Experimental results

Measurements on GaAs (423 K) yield a thermal conductivity of 0.3 W/(cm K). By experiment, one obtains for ZrH1.5 (delta (fcc), 598.2 K) a thermal conductivity of 0.24 W/(cm K). Measurements on Sb (polycrystal, coarse-grained, 273 K) yield a thermal conductivity of 0.2452 W/(cm K). By experiment, one obtains for Al (at least 99.9% pure, 14 K) a thermal conductivity of 71.3 W/(cm K). By experiment, one obtains for SrTiO3 (ceramic, 88.8% dense, 298.2 K) a thermal conductivity of 0.0552 W/(cm K). By experiment, one obtains for Y3Al5O12 (Nd-doped, 1.4e20 per cm3, 197 K) a thermal conductivity of 0.216 W/(cm K). By experiment, one obtains for Ni (purity at least 99.9%, 1200 K) a thermal conductivity of 0.761 W/(cm K). By experiment, one obtains for Re (1500 K) a thermal conductivity of 0.48 W/(cm K). By experiment, one obtains for Sc (α, 298 K) a thermal conductivity of 0.158 W/(cm K). Measurements on W (2500 K) yield a thermal conductivity of 0.914 W/(cm K). By experiment, one obtains for Ta (purity at least 99.9%, 3000 K) a thermal conductivity of 0.665 W/(cm K). Measurements on C (Fd-3m, diamond, isotopically enriched, 298 K) yield a thermal conductivity of 30 W/(cm K). By experiment, one obtains for Cu (1000 K) a thermal conductivity of 3.57 W/(cm K). By experiment, one obtains for Al (purity at least 99.9%, 100 K) a thermal conductivity of 3 W/(cm K). By experiment, one obtains for Al6Si2O13 (polycrystal, mullite, electrocast, aligned needles, along c, 563.2 K) a thermal conductivity of 0.0395 W/(cm K). By experiment, one obtains for InAs a thermal conductivity of 0.28 W/(cm K).